Reported measurements

Task: give the experimental result for Ti2O3 (film, 2p3/2, on oxidized NiTi, for Ti).
Answer: core-level binding energy 456.9 eV

Task: give the experimental result for Sb (3p3/2, for Sb).
Answer: core-level binding energy 766.4 eV